Measured properties

| compound | density [g/cm³], lab-measured |
|---|---|
| H2PtCl6(H2O)6 (298 K) | 2.43 |
| Zn0.6Cu0.4Cr0.5Fe1.5O4 (Fd-3m, powder, cubic spinel, X-ray density) | 5.37 |
| Pb9Sb8S21 (C2/c, semseyite, calculated from unit cell) | 6.15 |
| Pd2Si | 9.6 |
| CoO | 6.46 |
| C (P63/mmc, graphite, hexagonal, X-ray density from cell) | 2.26 |
| Na2K3Ca10Al15(PO4)21(OH)7(H2O)26 (englishite, monoclinic, calculated from X-ray cell) | 2.67 |
| BaI2 (Pnma, orthorhombic) | 5.236 |
| KSn4(PO4)3 (R3c, X-ray density) | 3.999 |
| PbO (powder, massicot, pigment) | 9.4 |
| Sc (298 K) | 3 |
| Ag3Sb (Pmm2, dyscrasite, calculated from X-ray cell) | 9.76 |
| FeS2 (P1, pyrite, natural, weakly anisotropic triclinic pyrite) | 5.013 |
| AlB2 (298 K) | 3.19 |
| NiSe1.07 (NiAs type, 293 K) | 7.214 |
| SiC (ceramic, no porosity) | 3.2 |
| ZnO (P63mc, wurtzite) | 5.676 |
| Mg(OH)2 (brucite, given as specific gravity) | 2.4 |
| VI2 | 5.26 |
| TaB2 (P6/mmm, AlB2 type, theoretical (X-ray) density) | 12.6 |
| Rh3Pb2Se2 (experimental density) | 10.63 |
| Au2Bi (maldonite) | 15.46 |
| PbSO3 (scotlandite, measured specific gravity) | 6.37 |
| CuGaGeS4 (tetragonal, directly measured) | 3.83 |